Measurements on Ca4Mn6Si4O16(OH)8(H2O)18 (at 589 nm, kittatinnyite, in the basal plane) yield a refractive index of 1.7.
Measurements on Y2O3 (film) yield a refractive index of 1.9.
By experiment, one obtains for KGd(SO4)2(H2O) (at 589 nm, least principal value) a refractive index of 1.6.
By experiment, one obtains for Ca3(VO4)2 (about 2% Nd) a refractive index of 1.9.